Values from experiment

## Si (for Pt, 1423 K)
Experimental results
solid solubility: 1e+17 per cm³

## CdTe (total Au, melt doped, Cd pressure 0.05 atm, for Au, 1073 K)
Experimental results
solid solubility: 5.3e+18 per cm³

## Si (for Sb, 1373 K)
Experimental results
solid solubility: 5e+19 per cm³

## SiC (P63mc, 6H, at above 2500 C, for W)
Experimental results
solid solubility: 2.5e+17 per cm³

## SiC (film, (000-1) face, epitaxial growth on (000-1) face, for B, 2573 K)
Experimental results
solid solubility: 2.5e+20 per cm³

## SiC (growth on (0001) face, for Al, 2573 K)
Experimental results
solid solubility: 1.1e+21 per cm³

## Ge (for Zn, 1073 K)
Experimental results
solid solubility: 5e+18 per cm³

## InAs (for Zn, 973 K)
Experimental results
solid solubility: 1.2e+20 per cm³

## Si (maximum, for B)
Experimental results
solid solubility: 5.7e+20 per cm³

## PbS (maximum, excess S over stoichiometry, for S, 1113 K)
Experimental results
solid solubility: 6.8e+18 per cm³

## SiC ((0001) face, for B, 2073 K)
Experimental results
solid solubility: 2e+19 per cm³

## Ge (maximum, for Ni)
Experimental results
solid solubility: 8e+15 per cm³